Reported measurements

Measurements on Cd3B7O12.65S0.85 (boracite, cubic, incongruent) yield a melting point of 990 °C.
By experiment, one obtains for VF5 a melting point of 19.5 °C.
By experiment, one obtains for SiO2 (β-cristobalite) a melting point of 1720 °C.
By experiment, one obtains for Si2F6 (triple point, vapour pressure slightly above 1 atm) a melting point of -18.2 °C.
Measurements on MoGe2 (incongruent, peritectic) yield a melting point of 1100 °C.
By experiment, one obtains for Y2S3 a melting point of 1900 °C.
By experiment, one obtains for GdC2 a melting point of 2260 °C.
By experiment, one obtains for TlCl a melting point of 431 °C.
By experiment, one obtains for Xe (solid, triple point, 81.6 kPa) a melting point of -111.79 °C.
Measurements on NH4Cd2Cl5 yield a melting point of 366 °C.
By experiment, one obtains for CaCl2 a melting point of 760 °C.
By experiment, one obtains for TaN a melting point of 3360 °C.
By experiment, one obtains for GaAs2Te4 (incongruent) a melting point of 385 °C.
Measurements on Zn2SiO4 yield a melting point of 1511 °C.
By experiment, one obtains for K4P2O7 a melting point of 1104 °C.
By experiment, one obtains for Na2W2O7 a melting point of 738 °C.
Measurements on P (white (colourless)) yield a melting point of 44 °C.
Measurements on VB2 yield a melting point of 2747 °C.
Measurements on Au0.687Ag0.313 yield a melting point of 1040 °C.
Measurements on BeO yield a melting point of 2533 °C.
By experiment, one obtains for Cs2O2 a melting point of 590 °C.
By experiment, one obtains for RbNaZnP2O7 (P21/c, monoclinic) a melting point of 738 °C.
Measurements on ZrO2 yield a melting point of 2760 °C.
By experiment, one obtains for CSTe a melting point of -54 °C.